Values from experiment

| compound | bond length [Å], lab-measured |
|---|---|
| TiO2 (anatase, for Ti-O) | 1.946 |
| CuI (γ, for Cu-I) | 2.617 |
| Fe1.32Mo6S8 (R-3, rhombohedral, shortest distance from M atom in site 1, for Fe-S) | 2.368 |
| Na0.855K0.045Ba0.1Nb0.9Ti0.1O3 (ceramic, tetragonal, for Nb-O) | 1.9633 |
| PtBi2 (Pa-3, pyrite, for Pt-Bi) | 2.79 |
| LiBaCrF6 (P21/c, LiBaCrF6 type, 12-coordinate Ba site, for Ba-F) | 2.89 |
| PuSi2 (I41/amd, ThSi2 type, for Si-Si) | 2.29 |
| KMnCl3(H2O)2 (P-1, triclinic, Cl1 site, shorter of two, for Mn-Cl) | 2.57 |
| W (for W-W, along [111]) | 2.7 |
| KBr (Fm-3m, rocksalt, for K-Br) | 3.285 |
| NbOCl2 (shorter of two Nb-O distances, for Nb-O) | 1.83 |
| Os (A3, for Os-Os, 299 K) | 2.675 |
| Ti (P63/mmc, α, hcp, average over the differing neighbour directions in hcp, for Ti-Ti, 293 K) | 2.93 |
| Ni2SiO4 (gamma, mean of six cation-oxygen distances in octahedral site, for Ni-O) | 2.063 |
| KAuF4 (for Au-F) | 1.95 |
| BeBr2 (tetrahedral metal coordination, for Be-Br) | 2.185 |